Experimental results

In the laboratory, PtS2 (P-3m1, CdI2 type) shows a unit cell of a = 3.537 Å.
In the laboratory, SmI2 shows a unit cell of a = 7.616 Å, b = 8.281 Å, c = 7.901 Å.
According to lab measurements, NiBi (P63/mmc, NiAs type (B8)) has a unit cell of a = 4.08 Å, c = 5.36 Å.
In the laboratory, Co4Al2.8Si3.2 (P-3m1, Ni2Al3 type) shows a unit cell of a = 3.885 Å, c = 4.769 Å.
In the laboratory, Mn (Fm-3m, γ, fcc, 1373 K) shows a unit cell of a = 3.863 Å.
According to lab measurements, Ba7Ga8Sb8 (hexagonal, 120 K) has a unit cell of a = 4.705 Å, c = 18.123 Å.
In the laboratory, MgSiO3 (enstatite) shows a unit cell of a = 18.2 Å, c = 5.2 Å.
According to lab measurements, ZrSe3 (Se3Zr type) has a unit cell of a = 5.42 Å, b = 3.76 Å.
In the laboratory, Zr5Al3 (I4/mcm, W5Si3 type) shows a unit cell of a = 11.049 Å, c = 5.396 Å.
In the laboratory, Al18Si12N8O39 (X-phase, triclinic, triclinic cell, alpha 91.4, beta 124.4, gamma 99.2 deg) shows a unit cell of a = 9.68 Å, b = 8.55 Å, c = 11.21 Å.
According to lab measurements, MnO (Fm-3m, powder, rock salt, paramagnetic, 293 K) has a unit cell of a = 4.43 Å.
In the laboratory, GdAl3 (P63/mmc, powder, Ni3Sn type) shows a unit cell of a = 6.332 Å, c = 4.6 Å.
In the laboratory, CuBr (hexagonal, high-temperature phase above 384 C) shows a unit cell of a = 4.06 Å, c = 6.66 Å.
According to lab measurements, CaTiO3 (I4/mcm, tetragonal, high-temperature phase, between 1498 and 1634 K) has a unit cell of a = 5.498 Å, c = 7.783 Å.
In the laboratory, Al20Cu2Mn3 (orthorhombic) shows a unit cell of a = 24.11 Å, b = 12.5 Å.
In the laboratory, PuNi2 (Fd-3m, Cu2Mg type) shows a unit cell of a = 7.16 Å.
According to lab measurements, H3.5Cs4.5Al8Si88O192 (Im-3m, powder, zeolite ZK-5, deuterated, sample DZK650) has a unit cell of a = 18.44 Å.
According to lab measurements, OsPS (arsenopyrite type, 298 K) has a unit cell of c = 5.83 Å.
According to lab measurements, FeCl2 (R-3m, CdCl2 type) has a unit cell of a = 3.603 Å.
In the laboratory, Rh3Pb2S2 (rhodoplumsite, rhombohedral, natural mineral) shows a unit cell of a = 5.73 Å.
In the laboratory, BaFe12O19 (powder, M-type hexaferrite) shows a unit cell of a = 5.9 Å, c = 23.22 Å.
According to lab measurements, Ca3Mg(SiO4)2 (merwinite, synthetic) has a unit cell of a = 13.298 Å, b = 5.305 Å, c = 9.352 Å.
According to lab measurements, BaTiO3 (tetragonal) has a unit cell of a = 3.98 Å, c = 4.018 Å.
According to lab measurements, UB2 (hexagonal) has a unit cell of a = 3.129 Å, c = 3.989 Å.